Values from experiment

S (R-3, epsilon rhombohedral (S6 rings)) was studied experimentally, and its density equals 2.1 g/cm³. CaB6 (cubic) was studied experimentally, and its density equals 2.4 g/cm³. As measured, Al2O3 (R-3c, corundum (ruby), Cr-doped (ruby)) is found to have a density of 4 g/cm³. As measured, PrB6 (X-ray density, nominal MB6) is found to have a density of 4.8 g/cm³. Zr2Al was studied experimentally, and its density equals 5.7 g/cm³. Al2O3 (ceramic, bulk density, no porosity, 99.9 wt% pure, 298 K) was studied experimentally, and its density equals 4 g/cm³. Sn (specific gravity, water at 0 C = 1) was studied experimentally, and its density equals 7.3 g/cm³. As measured, Fe2O3 (R-3c, haematite (α)) is found to have a density of 5.3 g/cm³. As measured, Al(NO3)3(H2O)9 (P21/c, monoclinic) is found to have a density of 1.7 g/cm³. As measured, Al2SiO4F1.654(OH)0.346 (topaz) is found to have a density of 3.5 g/cm³. As measured, Cs2UCl6 is found to have a density of 4 g/cm³. P (red, 293 K) was studied experimentally, and its density equals 2.3 g/cm³.